Values from experiment

Experiment gives GaAs (average over several faces, amorphous and crystalline Ge, with Ge) a size of the conduction band offset of 0.19 eV.

Experiments find that Lu2O3 (film, with Si, Lu2O3's edge is higher) has a size of the conduction band offset of 2.1 eV.

Experiment gives Si3N4 (amorphous, film, tunnelling barrier from n+ poly-Si gate, with Si, Si3N4's edge is higher) a size of the conduction band offset of 2.1 eV.

Experiment gives HfSiO4 (with Ga2O3, HfSiO4's edge is higher) a size of the conduction band offset of 2.38 eV.

Experiments find that AlSb (superlattice, with GaSb) has a size of the conduction band offset of 0.5 eV.

Experiments find that SrTiO3 (film, epitaxial SrTiO3 on n-type Si(001), from valence offset and band gaps 1.1 and 3.3 eV, with Si) has a size of the conduction band offset of 0.2 eV.

Experiment gives Al2O3 (amorphous, film, ALD Al2O3 on GaN, with GaN, Al2O3's edge is higher) a size of the conduction band offset of 1.9 eV.

Experiments find that (Al0.5Ga0.5)2O3 (film, ALD Al2O3 on PLD film, type I, with Al2O3, Al2O3's edge is higher) has a size of the conduction band offset of 0.92 eV.